Measured properties

## Au (near room temperature)
Measured results
heat capacity: 25.4 J/(mol K)